Values from experiment

Researchers measured Mn1.94Al0.06O3 (Ia-3, β-Mn2O3 type, cubic) and found that its unit cell is a = 9.397 Å.

When MgS (host lattice for dilute Eu2+ doping) is measured, the unit cell is a = 5.2 Å.